TiN (cubic) by measurement -> unit cell a = 4.235 Å